| formula | monoclinic angle β [°], measured |
|---|---|
| Cu2GeSe3 (monoclinic, small cell, beta 125.83 deg) | 125.83 |
| Nb2Pd0.71Se5 | 101.48 |
| LiBO2 (monoclinic) | 115.12 |
| Mg2CaAl2Mn(PO4)4(OH)2(H2O)8 (whiteite-(CaMnMg), monoclinic) | 112.59 |
| Ag3SbS3 (pyrostilpnite) | 117.15 |
| Ag2MnSnS4 (monoclinic) | 129.15 |
| K(UO2)2(SO4)(OH)3(H2O) (zippeite, synthetic) | 104.13 |
| CoMo2Sb2O10 | 94.214 |
| BaFe2Al2(PO4)3(OH)3 (kulanite, triclinic cell with alpha and gamma 90 deg) | 100.38 |
| Cu(NH4)4(P3O9)2(H2O)4 | 96.66 |
| Ca5(BO3)3F (monoclinic) | 100.9 |
| KInGeSe4 (monoclinic) | 97.238 |
| NaLa(SeO4)2(H2O)2 | 107.51 |
| Nd2(SO4)3(H2O)5 (monoclinic C2/c) | 120.3 |
| Cs2NaVO4 | 92.66 |
| Ni2P2O7 (β, 853 K) | 104.14 |
| WO3 (powder, γ, commercial powder) | 90.88 |
| Mn3Si2O5(OH)4 (powder, caryopilite 1M, natural mineral, subcell of modulated structure) | 104.6 |
| CaZn2(PO4)2(H2O)2 (parascholzite) | 95.4 |
| NaNb13O33 | 91.47 |
| KZrF5(H2O) | 99.62 |
| Pb4Te6Ta10O41 (monoclinic) | 99.63 |
| HoIr3B2 (ErIr3B2 type) | 91.2 |
| IF4Sb2F11 | 112.7 |
| Cs2Ga3As5O18 (monoclinic) | 93.86 |
| Na3AlF6 (powder, monoclinic, precipitated at Na:Al:F = 3:1:6) | 90.213 |
| K0.66Sn4.82Bi11.18Se22 (monoclinic) | 99.249 |
| TlYbTe2 (monoclinic) | 110 |
| Ca0.07Mn0.02Mg6.00Fe0.97Si8O22(OH)2 (P-cummingtonite) | 101.93 |
| Zr2Ni7 (monoclinic C2/m) | 95.83 |
| TaFeTe4 (α, 95 K) | 110.76 |
| BiAsO4 (rooseveltite (α-form, monazite type)) | 104.84 |